Experimental results

| formula | electron mobility [cm²/(V s)], measured |
|---|---|
| GaAs (semi-insulating, bulk VGF wafer, Hall, 298 K) | 6285 |
| Si (bulk value quoted for comparison) | 1600 |
| In0.53Ga0.47As (film, 2.7e+16 carriers per cm³, not intentionally doped, n-type, LPE on semi-insulating InP, Hall, 77 K) | 16200 |
| SiC (4H) | 930 |
| GaAs (film, 1.4e+13 carriers per cm³, undoped n-type epitaxial layer, 5 kG, Hall, 77 K) | 200000 |
| C (monolayer, graphene, in the basal plane) | 20000 |
| SiC (P63mc, film, 1e+18 carriers per cm³, 6H, n-type epitaxial layer, As-doped, 873 K) | 21 |
| GaAs (film, 1e+17 carriers per cm³, S-doped n-type epitaxial layer) | 6000 |
| GaSb (film, n-type, lightly Te-doped, MBE layer on GaAs, highest value, Hall, 77 K) | 12600 |
| Ga2O3 (C2/m, film, 8e+19 carriers per cm³, β, Si-doped, PLD on (001), mixed orientation, degraded structure, Hall) | 5 |
| SnO2 (film, 1.2e+20 carriers per cm³, F-doped, sprayed coating, DC electrical, 298 K) | 23.4 |
| GaN (film, 1e+18 carriers per cm³, Si-doped, in the basal plane, Hall, 300 K) | 480 |
| PbTe (purest material, drift, 300 K) | 1800 |
| AgInO2 (film, 3.3e+20 carriers per cm³, delafossite, n-type, Sn doped, Hall, 298 K) | 1.4 |
| CdGa2S4 (I-4, defect chalcopyrite, 298 K) | 60 |
| InP (77 K) | 131600 |
| CdS (film, n-type, co-sputtered, Hall) | 2.17 |
| InAs (lightly doped, 300 K) | 33000 |
| Ge (lattice mobility, intrinsic material, drift, 300 K) | 3900 |
| In2O3 (film, 2.5e+20 carriers per cm³, Zr-doped, spray deposited, Hall) | 73.54 |
| HgSe (F-43m, sphalerite, 298 K) | 20000 |
| SnO2 (film, 6.1e+15 carriers per cm³, 20% Mg-doped, n-type, 50 nm film, Hall) | 10.22 |
| Si (low-field, n-type, doping 1e17 cm-3) | 710 |
| C (Fd-3m, diamond, highest value, n-type deuterated boron-doped diamond, 300 K) | 430 |
| Si (1.2e+16 carriers per cm³, minority carriers, p-type Czochralski, compensated with B and P; carrier density is of holes) | 792 |
| Ge (9.5e+17 carriers per cm³, n-type, Sb-doped, Hall, 4.2 K) | 990 |
| Ga0.5In0.5P (2e+15 carriers per cm³, n-type, undoped, 300 K) | 3000 |
| CdTe (2e+18 carriers per cm³, n-type, iodine-doped, Hall, 298 K) | 550 |
| TlBiTe2 (R-3m, 5e+19 carriers per cm³, rhombohedral, highly degenerate, Hall, 300 K) | 64 |
| HgSe (cubic, 300 K) | 18500 |
| ZnO (hydrothermal, undoped n-type, peak value, Hall, 100 K) | 530 |
| InAs (F-43m, zincblende, 77 K) | 120000 |